Experimental results

TiO2 (anatase, 298 K) by measurement -> heat capacity 55 J/(mol K)
SiC (F-43m, β, cubic, 298 K) by measurement -> heat capacity 27 J/(mol K)
Ru (298 K) by measurement -> heat capacity 24 J/(mol K)
Ag2O (298 K) by measurement -> heat capacity 66 J/(mol K)
S (monoclinic, 298 K) by measurement -> heat capacity 23 J/(mol K)
Sn (mean over 0-100 C, 273 to 373 K) by measurement -> heat capacity 27 J/(mol K)
C (Fd-3m, diamond, type IIb, 300 K) by measurement -> heat capacity 6.1 J/(mol K)
Sn (white) by measurement -> heat capacity 26 J/(mol K)
Pt0.9Ir0.1 (mean over range, 293 to 373 K) by measurement -> heat capacity 26 J/(mol K)
KNO3 (298 K) by measurement -> heat capacity 96 J/(mol K)
Zr (P63/mmc, hcp, 293 K) by measurement -> heat capacity 25 J/(mol K)
RbBr (fcc, 298 K) by measurement -> heat capacity 53 J/(mol K)
MnO2 (P42/mnm, rutile, 298 K) by measurement -> heat capacity 54 J/(mol K)
GeTe (298.15 K) by measurement -> heat capacity 52 J/(mol K)
Bi (298.2 K) by measurement -> heat capacity 26 J/(mol K)
Te (hexagonal) by measurement -> heat capacity 26 J/(mol K)
Sr2Nb10O27 (298.15 K) by measurement -> heat capacity 747 J/(mol K)
Na2CrO4 (298 K) by measurement -> heat capacity 142 J/(mol K)
Ta (298 K) by measurement -> heat capacity 25 J/(mol K)
PbS (Fm-3m, galena, 298 K) by measurement -> heat capacity 49 J/(mol K)
Pb (298 K) by measurement -> heat capacity 27 J/(mol K)
V (Im-3m, A2, 273 to 373 K) by measurement -> heat capacity 25 J/(mol K)
Fe (given as Cv, 298 K) by measurement -> heat capacity 25 J/(mol K)
LiH (298 K) by measurement -> heat capacity 29 J/(mol K)
Fe (α, bcc, 298 K) by measurement -> heat capacity 25 J/(mol K)
Cu3AsS4 (298 K) by measurement -> heat capacity 201 J/(mol K)
KMg3AlSi3O10(OH)2 (phlogopite) by measurement -> heat capacity 361 J/(mol K)
Mo3Si (298.15 K) by measurement -> heat capacity 87 J/(mol K)
CaSO4 (soluble β, 298.15 K) by measurement -> heat capacity 100 J/(mol K)
Cu (polycrystal, mean specific heat) by measurement -> heat capacity 25 J/(mol K)
UN (fcc, 298 K) by measurement -> heat capacity 48 J/(mol K)
NaBr (Fm-3m, rock salt, 295 K) by measurement -> heat capacity 51 J/(mol K)